## Cu3AsS4 (enargite, mineral, specific gravity)
Experimental results
density: 4.4 g/cm³

## Cs2Sn4Se9(H2O) (orthorhombic, calculated from X-ray cell)
Experimental results
density: 4.542 g/cm³

## TaC
Experimental results
density: 14.33 g/cm³

## SrI2 (Eu-doped)
Experimental results
density: 4.6 g/cm³

## Te (film, polycrystalline film, 298 K)
Experimental results
density: 6.1 g/cm³

## K2Cr2O7 (P-1, triclinic, from unit cell)
Experimental results
density: 2.682 g/cm³

## Yb2SnSe5 (tetragonal)
Experimental results
density: 6.85 g/cm³

## K (bcc, 293 K)
Experimental results
density: 0.862 g/cm³

## Zr(HPO4)2 (γ)
Experimental results
density: 2.79 g/cm³

## XeSb2F12 (298 K)
Experimental results
density: 3.69 g/cm³

## SiO2 (amorphous, densified at about 90000 atm, stable after pressure release)
Experimental results
density: 2.61 g/cm³

## BrF5 (Cmc21, 212 K)
Experimental results
density: 3.09 g/cm³

## PbTe (777 K)
Experimental results
density: 7.925 g/cm³

## Ca4Si2O6(CO3)(OH)2 (fukalite)
Experimental results
density: 2.77 g/cm³

## CaTiO3 (orthorhombic)
Experimental results
density: 4.1 g/cm³

## CdF2 (298 K)
Experimental results
density: 6.33 g/cm³